Experimental results

Researchers measured V (Im-3m, bcc, 273 to 373 K) and found that its heat capacity is 24.62 J/(mol K). When Th3N4 (298.15 K) is measured, the heat capacity is 147.3 J/(mol K). When Cr3C2 (ceramic, 293 K) is measured, the heat capacity is 99.98 J/(mol K). When V (mean over the temperature range, 273 to 373 K) is measured, the heat capacity is 24.57 J/(mol K). Researchers measured NH4Cr(SO4)2(H2O)12 (Pa-3, 298 K) and found that its heat capacity is 705.2 J/(mol K). Researchers measured Cu2O (mean over 32-212 F, 273 to 373 K) and found that its heat capacity is 66.6 J/(mol K). When ThOSe (P4/nmm, PbFCl type, 298.15 K) is measured, the heat capacity is 72.65 J/(mol K). When Bi2O3 (298 K) is measured, the heat capacity is 113.8 J/(mol K).